NaCl (300 K) | measured | volume thermal expansion coefficient 119 10⁻⁶/K
Y (P63/mmc, hcp, 273 K) | measured | volume thermal expansion coefficient 28.3 10⁻⁶/K
Na0.78K0.22AlSiO4 (nepheline, 1073 K) | measured | volume thermal expansion coefficient 72 10⁻⁶/K
SiO2 (α-quartz, 298 K) | measured | volume thermal expansion coefficient 35 10⁻⁶/K
KOH (mean over range, 303 to 403 K) | measured | volume thermal expansion coefficient 196 10⁻⁶/K
KOH (303 to 463 K) | measured | volume thermal expansion coefficient 188 10⁻⁶/K
HIO3 (83 to 195 K) | measured | volume thermal expansion coefficient 110 10⁻⁶/K
Mg2SiO4 (Fd-3m, powder, ringwoodite, anhydrous, mean up to 700 C) | measured | volume thermal expansion coefficient 30.7 10⁻⁶/K
Na (240 K) | measured | volume thermal expansion coefficient 203 10⁻⁶/K
Al2O3 (α, 973 K) | measured | volume thermal expansion coefficient 24 10⁻⁶/K
AsCl3 (79 to 194 K) | measured | volume thermal expansion coefficient 190 10⁻⁶/K
Zn (400 K) | measured | volume thermal expansion coefficient 91.5 10⁻⁶/K
CsI (Pm-3m, CsCl type) | measured | volume thermal expansion coefficient 138.29 10⁻⁶/K
Lu2(WO4)3 (Pbcn, orthorhombic, 473 to 1073 K) | measured | volume thermal expansion coefficient -18.5 10⁻⁶/K
RbI (Fm-3m, NaCl type, 298 K) | measured | volume thermal expansion coefficient 129 10⁻⁶/K
MgSiO3 (R-3, akimotoite (ilmenite type), constant value from linear fit to room-pressure volume data) | measured | volume thermal expansion coefficient 24.4 10⁻⁶/K
C (graphite, 293 K) | measured | volume thermal expansion coefficient 24 10⁻⁶/K
Cu (283 K) | measured | volume thermal expansion coefficient 48.9 10⁻⁶/K
Cu (73 K) | measured | volume thermal expansion coefficient 20 10⁻⁶/K
NaAlSi2O6 (clinopyroxene) | measured | volume thermal expansion coefficient 26.6 10⁻⁶/K
Ti (solid at melting point, 1941 K) | measured | volume thermal expansion coefficient 33.3 10⁻⁶/K
CsCl (Pm-3m, CsCl type, 298 K) | measured | volume thermal expansion coefficient 139.5 10⁻⁶/K
K2CO3 (solidified melt, 195 to 292 K) | measured | volume thermal expansion coefficient 130 10⁻⁶/K
Pt (three times linear coefficient) | measured | volume thermal expansion coefficient 27 10⁻⁶/K
Ca3Al2(SiO4)3 (grossular garnet, 300 K) | measured | volume thermal expansion coefficient 19.2 10⁻⁶/K
Sn (353 K) | measured | volume thermal expansion coefficient 68 10⁻⁶/K
NaAlSi3O8 (albite, 673 K) | measured | volume thermal expansion coefficient 27 10⁻⁶/K
TiO2 (rutile, 298 to 1883 K) | measured | volume thermal expansion coefficient 28.9 10⁻⁶/K
CdI2 (P-3m1, CdI2 type) | measured | volume thermal expansion coefficient 107 10⁻⁶/K
Sr0.5Hf2(PO4)3 (powder, NZP type, 298 to 1273 K) | measured | volume thermal expansion coefficient 5.01 10⁻⁶/K
Ca3Fe2(SiO4)3 (garnet, 1073 K) | measured | volume thermal expansion coefficient 29 10⁻⁶/K
Si (300 K) | measured | volume thermal expansion coefficient 7.62 10⁻⁶/K